Values from experiment

Experiment gives V2O3.04 (polycrystal, relative to iron metal, 57Fe-doped sample, for Fe, 4.2 K) an isomer shift of 0.73 mm/s.
Experiment gives Be3Al2Si6O18 (P6/mcc, powder, beryl (emerald), against alpha-Fe; dilute Fe3+ impurity at Be site, natural Bahia emerald, for Fe, 77 K) an isomer shift of 0.27 mm/s.
Experiments find that TeO2 (relative to I-125 in Cu source, for Te) has an isomer shift of 0.72 mm/s.
Experiments find that Mg2SnO4 (Fd-3m, spinel, against SnO2; octahedral Sn4+, for Sn, 298 K) has an isomer shift of 0.12 mm/s.
Experiment gives AuI (relative to 197Pt/Pt source, for Au, 4.2 K) an isomer shift of -1.32 mm/s.
Experiments find that YBa2Cu3O7 (relative to Fe; dilute Fe dopant, site B (Cu2 plane), oxygen content 7-δ, for Fe) has an isomer shift of 0.2 mm/s.
Experiments find that Fe(NH4SO4)2(H2O)6 (relative to iron metal, for Fe, 298 K) has an isomer shift of 1.244 mm/s.
Experiments find that ZnFeF5(H2O)2 (powder, inverse weberite, Fe3+ site, relative to metallic iron at 300 K, for Fe) has an isomer shift of 0.44 mm/s.
Experiments find that SnI4 (129I resonance, relative to ZnTe source, for I, 85 K) has an isomer shift of 0.43 mm/s.
Experiments find that Na4SnS2Se2 (relative to BaSnO3 source at room temperature, for Sn, 77 K) has an isomer shift of 1.33 mm/s.
Experiments find that La0.5Sr0.5FeO3 (perovskite, relative to Fe foil, mixed-valence site with 262 kOe field, for Fe, 4.2 K) has an isomer shift of 0 mm/s.
Experiments find that FeC0.0717 (Fm-3m, austenite, vs alpha-Fe at room temperature; Fe with C only in second shell (ordered-model fit), for Fe) has an isomer shift of 0.007 mm/s.